Experimental results

Researchers measured BN (ceramic, hexagonal, hot-pressed, anisotropic, parallel direction, 973 K) and found that its Young's modulus is 10.6 GPa. Researchers measured Sn (self annealed, in tension) and found that its Young's modulus is 44.3 GPa.